Laboratory data

Mg0.74Fe0.26SiO3 (at 589 nm, orthopyroxene (hypersthene), greatest principal value) | experimental | refractive index 1.705
Mg2Al2SiO5(OH)4 (at 589 nm, amesite, middle principal value) | experimental | refractive index 1.588
Mn0.4Fe1.6SiO4 (Pnma, at 589 nm, olivine, greatest principal value) | experimental | refractive index 1.87
Ca3Cu5Si9O26 (C2/c, at 589 nm, liebauite, least principal value) | experimental | refractive index 1.722
Al2(SO4)3(H2O)18 (at 589 nm, alunogenite, monoclinic) | experimental | refractive index 1.47
MgCO3 (at 589 nm, trigonal, along c, 293 K) | experimental | refractive index 1.509
Be3Al2(SiO3)6 (P6/mcc, at 589 nm, beryl, natural emerald, Chivor, Colombia, along c) | experimental | refractive index 1.573
TiO2 (P42/mnm, at 546.1 nm, rutile, in the basal plane, 293 K) | experimental | refractive index 2.649
MgAl2O4 (at 2325.42 nm, spinel) | experimental | refractive index 1.6819
H2O (ice, visible light, in the basal plane) | experimental | refractive index 1.306
NaAl3(PO4)2(OH)4 (at 589 nm, brazilianite, birefringent) | experimental | refractive index 1.6
ZrSiO4 (I41/amd, at 589 nm, zircon, pure synthetic, in the basal plane) | experimental | refractive index 1.924
Sr10(PO4)6CO3 (at 589 nm, in the basal plane) | experimental | refractive index 1.644
LiNbO3 (at 441.6 nm, congruently melting composition, slightly Li-deficient, in the basal plane, 297.65 K) | experimental | refractive index 2.3875
NH4B5O8(H2O)4 (at 589 nm, orthorhombic, middle principal value) | experimental | refractive index 1.436
PbGeO3 (at 633 nm, along X) | experimental | refractive index 2.02